Values from experiment

[experimental] CoTe2 (P-3m1, CdI2 type): unit cell = a = 3.784 Å, c = 5.403 Å
[experimental] Pr (Fm-3m, β, fcc, 298 K): unit cell = a = 5.161 Å